Reported measurements

Ba0.8Bi0.1Na0.1TiO3 (ceramic) was studied experimentally, and its ferroelectric Curie temperature equals 146 °C.
PbZr0.95Ti0.05O3 (film, ferroelectric-paraelectric transition, 350 nm sol-gel film) was studied experimentally, and its ferroelectric Curie temperature equals 222 °C.
BaTiO3 (perovskite, cubic to tetragonal, first-order) was studied experimentally, and its ferroelectric Curie temperature equals 120 °C.
As measured, LiTaO3 (congruent, 48.5% Li/(Li+Ta), bulk) is found to have a ferroelectric Curie temperature of 603.5 °C.
PbTiO3 (tetragonal, tetragonal to cubic transition at 1 bar) was studied experimentally, and its ferroelectric Curie temperature equals 490 °C.
As measured, Sr4La2Ti4Nb6O30 (tungsten-bronze type, ferroelectricity marked uncertain) is found to have a ferroelectric Curie temperature of -33 °C.
As measured, (Na0.5Bi0.5)0.95Ba0.05TiO3 (R3m, rhombohedral perovskite) is found to have a ferroelectric Curie temperature of 290 °C.
As measured, KNbO3 (tetragonal to cubic transition) is found to have a ferroelectric Curie temperature of 418 °C.
Bi0.5Na0.5TiO3 (film, perovskite, temperature of permittivity maximum at 100 kHz) was studied experimentally, and its ferroelectric Curie temperature equals 318.4 °C.
As measured, KNbO3 (ceramic, tetragonal to cubic transition) is found to have a ferroelectric Curie temperature of 425 °C.
As measured, BaTiO3 (ceramic, approximate; cubic to tetragonal) is found to have a ferroelectric Curie temperature of 130 °C.
Ba0.6Sr0.4TiO3 was studied experimentally, and its ferroelectric Curie temperature equals 10 °C.
As measured, Ba0.97Ho0.03Ti0.97Ho0.03O3 (ceramic, nominal composition, Ho on both Ba and Ti sites) is found to have a ferroelectric Curie temperature of 131 °C.
(K0.5Na0.5)0.95Li0.05Nb0.93Sb0.07O3 (ceramic, 001-textured, F001 91%) was studied experimentally, and its ferroelectric Curie temperature equals 314 °C.
As measured, BaTiO3 (perovskite, cubic to tetragonal on cooling) is found to have a ferroelectric Curie temperature of 120 °C.
Na0.5Bi0.5TiO3 (perovskite, relaxor ferroelectric) was studied experimentally, and its ferroelectric Curie temperature equals 320 °C.
((K0.5Na0.5)0.95Li0.05Nb0.93Sb0.07O3)0.98(BaZrO3)0.02 (ceramic, 001-textured, F001 85%, approximate) was studied experimentally, and its ferroelectric Curie temperature equals 240 °C.
LiTaO3 (congruent composition, melt with 51.25 mol% Ta2O5 (Li-deficient)) was studied experimentally, and its ferroelectric Curie temperature equals 608 °C.
Sr0.61Ba0.39Nb2O6 (tetragonal tungsten bronze) was studied experimentally, and its ferroelectric Curie temperature equals 79 °C.
As measured, LiTaO3 (approximate) is found to have a ferroelectric Curie temperature of 618 °C.
As measured, PbTiO3 (tetragonal perovskite, tetragonal to cubic transition on heating) is found to have a ferroelectric Curie temperature of 490 °C.
As measured, BaTiO3 (perovskite, tetragonal 4mm) is found to have a ferroelectric Curie temperature of 120 °C.
As measured, NaNO2 (Imm2, ferroelectric, body-centred orthorhombic, first-order transition to sinusoidal antiferroelectric phase) is found to have a ferroelectric Curie temperature of 163 °C.
Na0.5K0.5NbO3 (ceramic, approximate) was studied experimentally, and its ferroelectric Curie temperature equals 400 °C.